MnAl6 (298 K) by measurement -> formation enthalpy -21.6 kcal/mol
KIO3 (monoclinic, 298 K) by measurement -> formation enthalpy -121.5 kcal/mol
NH4CN (298 K) by measurement -> formation enthalpy 0.1 kcal/mol
BaSiO3 (298 K) by measurement -> formation enthalpy -389.18 kcal/mol
Th3N4 (298 K) by measurement -> formation enthalpy -310 kcal/mol
KBH4 (298 K) by measurement -> formation enthalpy -54.2 kcal/mol
NH4ClO4 (solid) by measurement -> formation enthalpy -69 kcal/mol
GaSe (298 K) by measurement -> formation enthalpy -38 kcal/mol
CdSO4(H2O)1 (298 K) by measurement -> formation enthalpy -296.26 kcal/mol
ZnWO4 (sanmartinite, 298 K) by measurement -> formation enthalpy -294.6 kcal/mol
CsSc(SO4)2 (P321, trigonal, anhydrous alum type, 298 K) by measurement -> formation enthalpy -619.4 kcal/mol
Na2Al2Si6O16 (crystalline, not glass, 298 K) by measurement -> formation enthalpy -1880.8 kcal/mol
LaNi4Cu (298 K) by measurement -> formation enthalpy -34.2 kcal/mol
Al(NO3)3(H2O)6 (298 K) by measurement -> formation enthalpy -680.65 kcal/mol
PuOBr (298 K) by measurement -> formation enthalpy -212.4 kcal/mol
CuO (tenorite, 298 K) by measurement -> formation enthalpy -37.1 kcal/mol
MgSO4(H2O)4 (298 K) by measurement -> formation enthalpy -596.7 kcal/mol
NaI (NaCl type, 298 K) by measurement -> formation enthalpy -68.8 kcal/mol
Zn2P2O7 (298.15 K) by measurement -> formation enthalpy -600 kcal/mol
B2S3 (amorphous, glass, 298.15 K) by measurement -> formation enthalpy -58.4 kcal/mol
ZrN (298 K) by measurement -> formation enthalpy -82.5 kcal/mol
CdTe by measurement -> formation enthalpy -23 kcal/mol
PuI3 (298 K) by measurement -> formation enthalpy -133 kcal/mol
PbCO3 (291 K) by measurement -> formation enthalpy -167.8 kcal/mol
Co3O4 (Fd-3m, spinel, 298 K) by measurement -> formation enthalpy -210 kcal/mol
Ca2Si3O8(H2O)2.5 (298 K) by measurement -> formation enthalpy -1175.7 kcal/mol
FeCO3 (precipitated) by measurement -> formation enthalpy -178.8 kcal/mol
Co2C (orthorhombic, 298 K) by measurement -> formation enthalpy 4 kcal/mol
RbBr (Fm-3m, NaCl type, 298 K) by measurement -> formation enthalpy -93 kcal/mol
BaCl2 (291 K) by measurement -> formation enthalpy -205.28 kcal/mol
ErAs (Fm-3m, NaCl structure) by measurement -> formation enthalpy -75.6 kcal/mol
NaAlSi2O6(H2O) (analcite, 298 K) by measurement -> formation enthalpy -786.3 kcal/mol